| formula | density [g/cm³], experimental |
|---|---|
| ZrB2 (theoretical density) | 6.1 |